Values from experiment

## Hf5Si4 (Zr5Si4 type, 303 K)
Experimental results
Seebeck coefficient: 22 μV/K

## Al (average over 0-100 C, 273 to 373 K)
Experimental results
Seebeck coefficient: -1.3 μV/K

## Pr5Si3
Experimental results
Seebeck coefficient: -3.9 μV/K

## Co2FeSi (300 K)
Experimental results
Seebeck coefficient: -12 μV/K